Laboratory data

Q: What density has been measured for CdAl2Te4 (tetragonal)?
A: 5.1 g/cm³.

Task: give the experimental result for Cr5Si3.
Answer: density 5.9 g/cm³